Reported measurements

As measured, P (P4 (white), enthalpy of atomisation) is found to have a cohesive energy of 314.64 kJ/mol.
As measured, Pr (enthalpy of formation of gaseous atoms at 298 K, 298 K) is found to have a cohesive energy of 355.6 kJ/mol.
K (standard enthalpy of atomisation, not 0 K energy) was studied experimentally, and its cohesive energy equals 89.62 kJ/mol.
Cd (enthalpy of atomisation at 298.15 K, 298.15 K) was studied experimentally, and its cohesive energy equals 112 kJ/mol.
Ga (standard enthalpy of atomisation from the element's standard state, not 0 K energy) was studied experimentally, and its cohesive energy equals 272 kJ/mol.
As measured, Ti (atomisation enthalpy at 298 K, from standard state, 298 K) is found to have a cohesive energy of 469.9 kJ/mol.
Sb (atomization enthalpy at 25 C, 298 K) was studied experimentally, and its cohesive energy equals 264.4 kJ/mol.
CaF2 (enthalpy of atomization) was studied experimentally, and its cohesive energy equals 1548 kJ/mol.
Ta (atomization enthalpy at 0 K, 0 K) was studied experimentally, and its cohesive energy equals 782 kJ/mol.
As measured, Na (sublimation energy at 298 K, 298 K) is found to have a cohesive energy of 107.8 kJ/mol.
As measured, W (enthalpy of atomization at 298 K, from standard state, 298 K) is found to have a cohesive energy of 849.8 kJ/mol.
As measured, Ho (heat of sublimation) is found to have a cohesive energy of 299.9 kJ/mol.